Experimental results

[measured] Ga2Sc (Hg2K type): unit cell = a = 6.614 Å, b = 4.14 Å, c = 7.914 Å
[measured] ZnS (P63mc, 6H): unit cell = a = 3.82 Å, c = 18.72 Å
[measured] LuPdGa2 (MgCuAl2 type): unit cell = a = 4.326 Å, b = 9.954 Å
[measured] EuCu4Al8 (I4/mmm, ThMn12 type): unit cell = a = 8.902 Å, c = 5.105 Å
[measured] Lu2Fe3O7 (P63/mmc, (2,1)-type): unit cell = a = 3.455 Å
[measured] Am (α, hP4, 298 K): unit cell = a = 3.468 Å, c = 11.241 Å
[measured] LuCrO3 (orthorhombic): unit cell = b = 5.497 Å
[measured] LiZn (cubic): unit cell = a = 6.221 Å
[measured] La0.925Eu0.05Bi0.025(BO2)3 (powder, α, monoclinic): unit cell = a = 7.939 Å, b = 8.149 Å, c = 6.478 Å
[measured] La2NiO4 (powder, orthorhombic, distorted K2NiF4 type): unit cell = a = 5.468 Å, b = 5.535 Å, c = 12.547 Å
[measured] NiSi (η-NiSi (Bd), MnP type, Pbnm setting): unit cell = a = 5.628 Å, b = 5.19 Å, c = 3.33 Å
[measured] KNbO3 (orthorhombic perovskite, 298 K): unit cell = a = 5.69 Å, b = 3.97 Å, c = 5.73 Å
[measured] CaBPO5 (hexagonal): unit cell = a = 6.688 Å, c = 13.234 Å
[measured] NiSO4 (orthorhombic (I), 988 K): unit cell = a = 5.185 Å, b = 7.881 Å, c = 6.451 Å
[measured] BaS (Fm-3m, NaCl type): unit cell = a = 6.38 Å
[measured] Ni10P3Sn5 (Ni10P3Sn5 type, triclinic): unit cell = c = 10.095 Å